Values from experiment

formula	unit cell (experimental)
RbCl (fcc, 298 K)	a = 6.59 Å
PbFe4O7	a = 11.88 Å, c = 47.24 Å